- PdHg (P4/mmm, L1_0): unit cell (experimental) a = 4.272 Å, c = 3.707 Å
- UInPt (P-62m, Fe2P type): unit cell (experimental) c = 4.058 Å
- TiO2 (α-PbO2 type): unit cell (experimental) a = 4.515 Å, b = 5.497 Å, c = 4.939 Å
- LuP5O14 (type II): unit cell (experimental) a = 12.81 Å, b = 12.71 Å, c = 12.34 Å